Q: What linear thermal expansion coefficient has been measured for TlBr0.42I0.58 (cubic)?
A: 58 10⁻⁶/K.

Task: give the experimental result for Fe (α, 100 K).
Answer: linear thermal expansion coefficient 5.7 10⁻⁶/K

Q: What linear thermal expansion coefficient has been measured for Th0.98U0.02O2 (Fm-3m, fluorite, 293 to 1623 K)?
A: 9.8 10⁻⁶/K.

Q: What linear thermal expansion coefficient has been measured for TiO2 (ceramic, 293 to 1273 K)?
A: 8.7 10⁻⁶/K.

Task: give the experimental result for Co (273 to 373 K).
Answer: linear thermal expansion coefficient 12 10⁻⁶/K

Task: give the experimental result for BaO (Fm-3m, NaCl type, mean coefficient on heating, labelled alpha-1000).
Answer: linear thermal expansion coefficient 18 10⁻⁶/K

Q: What linear thermal expansion coefficient has been measured for Bi0.5Sr0.5MnO3 (approximate mean value)?
A: 14 10⁻⁶/K.

Q: What linear thermal expansion coefficient has been measured for Si25As25Te50 (amorphous)?
A: 13 10⁻⁶/K.

Q: What linear thermal expansion coefficient has been measured for BN (ceramic, hexagonal, graphite-like, hot-pressed, textured, perpendicular to pressing direction, 294 to 1255 K)?
A: 0.77 10⁻⁶/K.

Task: give the experimental result for Eu (Im-3m, bcc).
Answer: linear thermal expansion coefficient 33 10⁻⁶/K

Task: give the experimental result for Cd (hexagonal, in the basal plane, 294 to 373 K).
Answer: linear thermal expansion coefficient 18 10⁻⁶/K

Q: What linear thermal expansion coefficient has been measured for Lu (293 K)?
A: 10 10⁻⁶/K.